Laboratory data

composition, source, Knoop hardness [kgf/mm²]
"CaCO3 (R-3c, calcite)", experimental, 141
"SiC (100 g load, green crystal)", experimental, 2880
"C (diamond, abrasive grain)", experimental, 8000
"HfN (film, reactively evaporated on high-speed steel at 550 C, 0.09 Pa)", experimental, 2310
"LiAlB14 (Imma, orthorhombic, 1 N load, 300 K)", experimental, 2620
TiC (298 K), experimental, 2190
TlCl (500 g load), experimental, 13
"ZrB2 (ceramic, HK0.1, density above 95%, 1273 K)", experimental, 800
"Al2SiO4F2 (topaz, 50 g load)", experimental, 1250
"MgO (perpendicular to cleavage face, 600 g load)", experimental, 692
"Pt (film, as deposited contact plating)", experimental, 285
Al2O3 (hexagonal), experimental, 2100